Experimental results

In the laboratory, PbSe (cubic) shows a formation enthalpy of -103 kJ/mol.
According to lab measurements, Ag(NH3)2NO3 has a formation enthalpy of -335.81 kJ/mol.